## Zn (crystalline bulk element, uncharged)
Measured results
superconducting temperature: 0.85 K

## GdFeAsO0.83F0.17
Measured results
superconducting temperature: 36 K

## Be0.957Re0.043
Measured results
superconducting temperature: 9.6 K

## NbN (film, ultrathin 3.5 nm film on MgO-buffered Si, approximate)
Measured results
superconducting temperature: 9 K

## Hg2Ba2CaCu2O8 (Hg-2212, highest reported, nominal oxygen content)
Measured results
superconducting temperature: 44 K

## MgB2 (polycrystal, 98.5% pure powder, sintered at high pressure)
Measured results
superconducting temperature: 37 K

## BaFe1.92Co0.08As2 (at zero applied pressure)
Measured results
superconducting temperature: 11 K

## Ti0.49V0.5Ta0.01 (polycrystal, β, as-cast)
Measured results
superconducting temperature: 7 K